Mn (α, site IV2, noncollinear antiferromagnetic state, Freeman-Watson form factor, for Mn) by measurement -> ordered moment 0.36 μB
La2NiMnO6 (ceramic, double perovskite, for Mn) by measurement -> ordered moment 3 μB
CaMn2O4 (for Mn, along [100]) by measurement -> ordered moment 3.6 μB
Fe4N (corner site, for Fe) by measurement -> ordered moment 3 μB
Ba5Co5ClO13 (10H, tetrahedral Co4+ site, moments along c, for Co) by measurement -> ordered moment 2.27 μB
Er (P63/mmc, hcp, conical spiral, component parallel to c, for Er, along c) by measurement -> ordered moment 7.6 μB
UAs (NaCl type, type IA phase, below 63 K, for U) by measurement -> ordered moment 2.2 μB
TbNiSn (field-induced ferromagnetic phase, above 5.3 T along b, for Tb, along b, 1.5 K) by measurement -> ordered moment 9 μB
NdNi4B (orthorhombic, Ni assumed non-magnetic, for Nd) by measurement -> ordered moment 3.1 μB
Fe2(SO4)3 (monoclinic, for Fe) by measurement -> ordered moment 4.52 μB
Ni0.9Cr0.1 (in 57.3 kOe, for Ni, 4.2 K) by measurement -> ordered moment 0.1 μB
Ni0.85Mn0.15 (in 20 kOe field, for Mn, 298 K) by measurement -> ordered moment 1.34 μB
CsCoCl3 (powder, for Co, 4.2 K) by measurement -> ordered moment 3 μB
Mn2.85Ga1.15 (I4/mmm, D0_22, 4d site (MnII), for Mn) by measurement -> ordered moment 1.6 μB
CuFeS2 (I-42d, chalcopyrite, for Fe) by measurement -> ordered moment 3.8 μB
CoAl0.1Fe1.9O4 (Fd-3m, powder, spinel, Fe3+ on octahedral B site, for Fe, 10 K) by measurement -> ordered moment 4.81 μB
MnO (bulk, for Mn) by measurement -> ordered moment 4.892 μB
CsCoCl3 (for Co, 4.2 K) by measurement -> ordered moment 2.3 μB
ErRh4B4 (ferromagnetically ordered component, for Er, in the basal plane) by measurement -> ordered moment 5.6 μB
TbNi4B (6i site, approximate, for Ni, 1.6 K) by measurement -> ordered moment 0.2 μB
Sr2CuO3 (approximate value, for Cu) by measurement -> ordered moment 0.06 μB
TmS (for Tm) by measurement -> ordered moment 4 μB
Y2Fe14BH3.6 (P42/mnm, 4c site, for Fe, 10 K) by measurement -> ordered moment 1.95 μB
Nd2Fe12Si2BH1.9 (P42/mnm, 8j2 site, for Fe, 2 K) by measurement -> ordered moment 2.9 μB